Laboratory data

[experimental] Ga2O3 (α): unit cell = a = 4.98 Å, c = 13.43 Å
[experimental] MgSiO3 (clinoenstatite, 298 K): unit cell = a = 9.62 Å, b = 8.82 Å, c = 5.19 Å